Measured properties

In the laboratory, NiTi (polycrystal, martensite, secant modulus at 10 N load, commercial 0.156 mm shape-memory wire, untrained, 296 K) shows a Young's modulus of 33 GPa.

In the laboratory, Al2O3 (density 3950 kg/m3, read from graph, 298 K) shows a Young's modulus of 395 GPa.

In the laboratory, Al2O3 (amorphous, film, free-standing anodic film, 100 nm thick) shows a Young's modulus of 105 GPa.

In the laboratory, Al2O3 (ceramic, sintered, 3-7% porosity) shows a Young's modulus of 365 GPa.

In the laboratory, Ru (hcp) shows a Young's modulus of 414 GPa.

In the laboratory, Al (fcc, along [111], 298 K) shows a Young's modulus of 76 GPa.

In the laboratory, Tm (hcp, 300 K) shows a Young's modulus of 74 GPa.

In the laboratory, Cr (film) shows a Young's modulus of 318 GPa.

According to lab measurements, Si3N4 (ceramic, hot isostatically pressed, 99.8% dense) has a Young's modulus of 312 GPa.

According to lab measurements, Th has a Young's modulus of 79 GPa.

In the laboratory, SiC (ceramic, sintered and hot isostatically pressed, 293 K) shows a Young's modulus of 450 GPa.

In the laboratory, Ca3TaGa3Si2O14 (langasite type, along a, 290 K) shows a Young's modulus of 111 GPa.

According to lab measurements, ZnO (298 K) has a Young's modulus of 124 GPa.

According to lab measurements, Sn (I41/amd, β (white tin), tetragonal) has a Young's modulus of 54 GPa.

According to lab measurements, Be (811 K) has a Young's modulus of 268 GPa.

According to lab measurements, C ((111) face, diamond) has a Young's modulus of 1000 GPa.

In the laboratory, Al shows a Young's modulus of 71 GPa.

In the laboratory, Pt shows a Young's modulus of 164 GPa.

In the laboratory, C (Fd-3m, polycrystal, diamond, CVD diamond, 300 K) shows a Young's modulus of 1140 GPa.

In the laboratory, Ti (commercial purity) shows a Young's modulus of 110 GPa.

In the laboratory, Ge (Fd-3m, diamond, along [111], 298 K) shows a Young's modulus of 156 GPa.

In the laboratory, SiO2 (quartz, 298 K) shows a Young's modulus of 94 GPa.

According to lab measurements, Fe (annealed, 373 K) has a Young's modulus of 215 GPa.

In the laboratory, Fe (approximate typical value) shows a Young's modulus of 211 GPa.